Measurements on ScMnO3 (hexagonal YMnO3 type, approximate) yield a Néel temperature of 120 K.